Values from experiment

Q: What hyperfine field has been measured for CsFeF3 (site with larger quadrupole splitting, for Fe, 4.2 K)?
A: 318 kOe.

Q: What hyperfine field has been measured for La2CuO4 (63Cu, approximate, oxygen content slightly off stoichiometry, for Cu)?
A: 80 kOe.

Task: give the experimental result for NiFe2O4 (polycrystal, spinel, octahedral B site, average field, for Ni).
Answer: hyperfine field 94 kOe

Q: What hyperfine field has been measured for Fe5C2 (Fe site with lowest field of three, for Fe)?
A: 110 kOe.

Task: give the experimental result for Rh2MnPb (Fm-3m, L2_1 Heusler, 111Cd probe at Pb site, 2 at% Pb replaced by In, for Cd, 273 K).
Answer: hyperfine field 84 kOe

Q: What hyperfine field has been measured for Y2Fe17 (P63/mmc, Th2Ni17 type, 9d-equivalent site, for Fe, 85 K)?
A: 326 kOe.

Q: What hyperfine field has been measured for Fe3O4 (Fe(III), for Fe, 85 K)?
A: 510 kOe.

Q: What hyperfine field has been measured for Fe2O3 (for Fe)?
A: 550 kOe.

Q: What hyperfine field has been measured for RbMnF3 (perovskite, at dilute 111mCd impurity nucleus, for Cd)?
A: 113.5 kOe.

Task: give the experimental result for Eu (saturation value, for Eu).
Answer: hyperfine field 265 kOe

Task: give the experimental result for Fe3(PO4)2(OH)3(H2O)5 (ferristrunzite, Fe3+ at Fe(2) or Fe(1) site, component S2, most probable field, for Fe, 21 K).
Answer: hyperfine field 407 kOe

Task: give the experimental result for Gd0.018Pr0.982 (for Gd, 1.2 K).
Answer: hyperfine field 197 kOe

Q: What hyperfine field has been measured for Co (hcp, for Co, 0 K)?
A: 228 kOe.

Q: What hyperfine field has been measured for Fe3B (peak of field distribution, phase in boron-implanted steel surface, for Fe)?
A: 262 kOe.

Q: What hyperfine field has been measured for CaTi0.20Fe0.80O2.60 (octahedral O2 site, for Fe, 4.2 K)?
A: 514 kOe.

Task: give the experimental result for Fe5C2 (χ, site with intermediate field, for Fe, 298 K).
Answer: hyperfine field 185 kOe

Task: give the experimental result for CrO2 (near 0 K, nuclei in domain walls, for Cr).
Answer: hyperfine field 152.3 kOe

Q: What hyperfine field has been measured for Fe7C3 (film, site 1 of 3, for Fe, 298 K)?
A: 229 kOe.

Task: give the experimental result for Fe (bcc, implanted dilute Xe impurity, high-field site, two-site analysis, for Xe).
Answer: hyperfine field 1510 kOe

Task: give the experimental result for KFeF4 (for Fe, 90 K).
Answer: hyperfine field 451 kOe

Task: give the experimental result for Fe2.38Cr0.62O4 (Fd-3m, spinel, octahedral Fe2.5+, for Fe, 298 K).
Answer: hyperfine field 420 kOe

Q: What hyperfine field has been measured for YFe2O4 (powder, oxygen-deficient, non-stoichiometric, for Fe, 90 K)?
A: 460 kOe.

Q: What hyperfine field has been measured for Fe2.2C (ε' (hexagonal), single sextet, exact stoichiometry uncertain, for Fe)?
A: 173 kOe.

Q: What hyperfine field has been measured for Ni3Ga (dilute Fe impurity on Ga (A) site, saturation value extrapolated to zero Fe concentration, for Fe)?
A: 223 kOe.